Values from experiment

## ZnTe (cubic, mean from f values at 4.2 and 78 K, Debye model)
Measured results
Debye temperature: 175 K

## Gd (P63/mmc, hcp, elastic)
Measured results
Debye temperature: 171 K

## Tb (α', at 0 K, elastic)
Measured results
Debye temperature: 177 K

## FeS2 (mean value fitted over the temperature range, calorimetric, 22 to 57 K)
Measured results
Debye temperature: 645 K

## Fe2SiO4 (derived from measured elastic moduli at T, elastic, 700 K)
Measured results
Debye temperature: 494 K

## YPd3 (polycrystal, calorimetric)
Measured results
Debye temperature: 312 K

## V2AlC (211 MAX phase, calorimetric)
Measured results
Debye temperature: 658 K

## KF (near 0 K, from T^3 law, calorimetric)
Measured results
Debye temperature: 336 K